Values from experiment

Experiment gives Fe2SiO4 (Pnma, olivine, to spinel (gamma), 1273 K) a transition pressure of 60 kbar. Experiments find that Ge (amorphous, semiconductor to metal, approximate) has a transition pressure of 60 kbar. Experiments find that Ce (γ, to alpha phase, 298 K) has a transition pressure of 7.5 kbar. Experiment gives Bi (pressure calibration point, 298 K) a transition pressure of 25.4 kbar. Experiments find that SmS (semiconducting, NaCl structure, to metallic phase, hydrostatic pressure) has a transition pressure of 6.5 kbar. Experiment gives Cs (III, to Cs IV, 298 K) a transition pressure of 43 kbar. Experiment gives SmS (Fm-3m, rocksalt, to metallic (golden) rocksalt phase, 298 K) a transition pressure of 6.5 kbar. Experiments find that H2O (ice III, to ice V, 256 K) has a transition pressure of 3.46 kbar. Experiment gives Bi (monoclinic, to tetragonal) a transition pressure of 27 kbar. Experiments find that Fe (to ε-Fe) has a transition pressure of 150 kbar. Experiment gives EuSe (Fm-3m, NaCl type, to CsCl structure) a transition pressure of 150 kbar. Experiments find that MgSiO3 (pyroxene, to beta-Mg2SiO4 plus stishovite, approximate, above 1000 C) has a transition pressure of 180 kbar. Experiment gives H2O (ice II, to ice V, at II-III-V triple point, 248.85 K) a transition pressure of 3.44 kbar. Experiments find that K2CrO4 (γ, to δ, 273 K) has a transition pressure of 50.8 kbar. Experiments find that ZnSiO3 (clinopyroxene, to ilmenite structure, 1273 K) has a transition pressure of 120 kbar. Experiment gives SmS (Fm-3m, NaCl-type, semiconducting to metallic, NaCl-type structure retained, first-order) a transition pressure of 6.5 kbar. Experiment gives Fe (cubic, to hexagonal close-packed, 298 K) a transition pressure of 130 kbar. Experiment gives SmS (first-order volume collapse to mixed-valence phase, 298 K) a transition pressure of 6.5 kbar. Experiments find that Ce (Fm-3m, γ (fcc), to collapsed fcc alpha' phase, approximate, 298 K) has a transition pressure of 8 kbar. Experiments find that ZnO (P63mc, zincite (wurtzite), to rocksalt, 1273 K) has a transition pressure of 90 kbar. Experiments find that FeGeO3 (clinopyroxene, decomposes to Fe2GeO4 spinel + GeO2 rutile, 973 K) has a transition pressure of 10 kbar. Experiments find that Ge (to metallic beta-Sn structure (I4_1/amd), 300 K) has a transition pressure of 109 kbar. Experiments find that Hg (α, rhombohedral, to body-centered tetragonal β, 298 K) has a transition pressure of 37 kbar. Experiment gives Ba (bcc, to hcp, 298 K) a transition pressure of 53 kbar. Experiments find that Ce (Fm-3m, α-fcc, to low-symmetry orthorhombic or monoclinic structure, approximate, 298 K) has a transition pressure of 50 kbar. Experiments find that Bi (194.65 K) has a transition pressure of 27.7 kbar. Experiment gives SiO2 (quartz, to coesite, 973 K) a transition pressure of 27.3 kbar. Experiment gives GaP (F-43m, zincblende, to high-pressure phase, on increasing pressure, 298 K) a transition pressure of 220 kbar. Experiments find that Ge (shock stress, first transition, along [111]) has a transition pressure of 125 kbar. Experiments find that RbI (Fm-3m, B1 (NaCl type), to B2 (CsCl type), 296 K) has a transition pressure of 4 kbar. Experiment gives Ba (I, to phase II; pressure-scale fixed point) a transition pressure of 55 kbar. Experiment gives FeF2 (rutile, to distorted fluorite, cubic; approximate, 298 K) a transition pressure of 45 kbar.